Values from experiment

composition & method & unit cell \\
\hline
K2Hg3Se4 (orthorhombic, 153 K) & experiment & a = 10.82 Å, b = 6.783 Å, c = 14.042 Å \\
MnTe2 (Pa-3, pyrite) & experiment & a = 6.954 Å \\
Mo8O23 (monoclinic (beta-oxide)) & experiment & a = 16.8 Å, b = 4.04 Å, c = 13.4 Å \\
Rh2Al5 (powder, hexagonal) & experiment & c = 7.854 Å \\
Be2Cu (Fd-3m, MgCu2 type, Cu-rich) & experiment & a = 5.952 Å \\
Ni (Fm-3m, A1, 293.15 K) & experiment & a = 3.523 Å \\
RhGe (MnP type (B31), Pbnm setting) & experiment & a = 6.48 Å, b = 5.7 Å, c = 3.25 Å \\
WO3 (monoclinic, room-temperature form, 298 K) & experiment & a = 7.3 Å, b = 7.53 Å, c = 7.68 Å \\
Ca7.97Mg9.47Fe0.56P12O48 (stanfieldite, natural meteorite crystal, composition from structure refinement) & experiment & a = 22.797 Å, b = 9.983 Å, c = 17.052 Å \\
Ce2O3 (P-3m1) & experiment & a = 3.893 Å, c = 6.069 Å \\
Ni3GeC0.15 (Pm-3m, perovskite) & experiment & a = 3.58 Å \\
FeCr2O4 (Fd-3m, polycrystal, spinel, nominal composition, possibly slightly Fe-rich, brown part of inhomogeneous sample, 298 K) & experiment & a = 8.376 Å \\